Laboratory data

Experiments find that HfB2 has a melting point of 3335 °C.
Experiments find that Mn (δ, bcc) has a melting point of 1245 °C.
Experiment gives Ba2Hg9 (incongruent) a melting point of 505 °C.
Experiments find that TiN (nonstoichiometric compound) has a melting point of 2950 °C.